Experiments find that SiO2 (quartz, in the basal plane, 673 K) has a linear thermal expansion coefficient of 26 10⁻⁶/K.
Experiment gives PbMoO4 (tetragonal, along a) a linear thermal expansion coefficient of 8.7 10⁻⁶/K.
Experiments find that Yb (293 K) has a linear thermal expansion coefficient of 25.1 10⁻⁶/K.
Experiments find that Cd (along a, 100 K) has a linear thermal expansion coefficient of 10.7 10⁻⁶/K.